Measured properties

Fe2Te3 was studied experimentally, and its hole mobility equals 11.5 cm²/(V s).
As measured, AlSb (purest material, drift, 300 K) is found to have a hole mobility of 420 cm²/(V s).
PbTe (2.7e+18 carriers per cm³, p-type, carrier density from 77 K Hall coefficient, Hall, 296 K) was studied experimentally, and its hole mobility equals 885 cm²/(V s).
As measured, Si (intrinsic lattice mobility, 298 K) is found to have a hole mobility of 480 cm²/(V s).
As measured, GaSb (purest material, drift, 300 K) is found to have a hole mobility of 850 cm²/(V s).
Si (Fd-3m, diamond, 300 K) was studied experimentally, and its hole mobility equals 490 cm²/(V s).
GaAs (film, 3.1e+18 carriers per cm³, p-type, MLE grown at 500 C, Hg lamp irradiation, Hall) was studied experimentally, and its hole mobility equals 103 cm²/(V s).
As measured, MgO (1873 K) is found to have a hole mobility of 7 cm²/(V s).
C (Fd-3m, diamond, type I, 300 K) was studied experimentally, and its hole mobility equals 1500 cm²/(V s).
As measured, GaSb (F-43m, zincblende, high-purity, 300 K) is found to have a hole mobility of 1000 cm²/(V s).
As measured, ZnTe (film, p-type N-doped, sputtered in Ar with 0.1% N2, approximate, Hall) is found to have a hole mobility of 7 cm²/(V s).
CdTe (291 K) was studied experimentally, and its hole mobility equals 45 cm²/(V s).
Pb0.83Sn0.17Te (77 K) was studied experimentally, and its hole mobility equals 13000 cm²/(V s).
InP (low-doping limit or highest achieved, 300 K) was studied experimentally, and its hole mobility equals 150 cm²/(V s).
InSb (heavy holes, 300 K) was studied experimentally, and its hole mobility equals 750 cm²/(V s).
BP (adamantine, Hall, 300 K) was studied experimentally, and its hole mobility equals 500 cm²/(V s).